Task: give the experimental result for Co4Zr.
Answer: melting point 1560 °C

Task: give the experimental result for WC (α, incongruent, peritectic, in contact with graphite).
Answer: melting point 2780 °C

Task: give the experimental result for Na10Fe2Si8O24 (hexagonal).
Answer: melting point 838 °C

Q: What melting point has been measured for SeO2 (tetragonal)?
A: 360 °C.

Q: What melting point has been measured for NaI (approximate value)?
A: 650 °C.

Task: give the experimental result for UO2 (pitchblende).
Answer: melting point 2860 °C

Q: What melting point has been measured for NaBr?
A: 747 °C.

Task: give the experimental result for Mo (Im-3m, bcc).
Answer: melting point 2620 °C

Q: What melting point has been measured for Cr2O3 (R-3c, corundum, reported values scatter from 1990 C upwards)?
A: 2440 °C.

Q: What melting point has been measured for Ag2Ga2SiS6 (incongruent)?
A: 827 °C.

Task: give the experimental result for CoSb3 (Im-3, skutterudite, incongruent, peritectic temperature).
Answer: melting point 873 °C

Task: give the experimental result for MoC (η, hexagonal L'3).
Answer: melting point 2600 °C

Q: What melting point has been measured for Mn3Si (incongruent)?
A: 1080 °C.

Q: What melting point has been measured for Ne (cubic)?
A: -249 °C.

Task: give the experimental result for VF5.
Answer: melting point 19 °C

Q: What melting point has been measured for Fe (high purity)?
A: 1540 °C.

Task: give the experimental result for SiO2.
Answer: melting point 1730 °C

Task: give the experimental result for MnO.
Answer: melting point 1840 °C

Task: give the experimental result for N2 (solid).
Answer: melting point -210 °C

Q: What melting point has been measured for MnO (manganosite)?
A: 1840 °C.

Q: What melting point has been measured for Li3K2BP4O14 (orthorhombic, congruency not established)?
A: 695 °C.

Task: give the experimental result for CuCl.
Answer: melting point 429 °C

Task: give the experimental result for NbC.
Answer: melting point 3760 °C

Q: What melting point has been measured for CdCl2 (rhombohedral)?
A: 564 °C.

Task: give the experimental result for Rb (Im-3m, bcc).
Answer: melting point 39 °C

Task: give the experimental result for BeI2.
Answer: melting point 480 °C

Task: give the experimental result for PbCl4.
Answer: melting point -15 °C

Task: give the experimental result for InCl2.
Answer: melting point 235 °C

Task: give the experimental result for PuS.
Answer: melting point 2350 °C

Q: What melting point has been measured for Pd0.4725Cu0.5275?
A: 1200 °C.

Task: give the experimental result for AgCd2GaS4 (orthorhombic, incongruent).
Answer: melting point 1010 °C

Task: give the experimental result for YbF2.
Answer: melting point 1410 °C